Reported measurements

Fe2SiO4 (Pnma, fayalite, 298 K) | experimental | standard entropy 148 J/(mol K)